compound, source, density [g/cm³]
"Nb2GaC (P63/mmc, theoretical density from lattice parameters)", measured, 7.7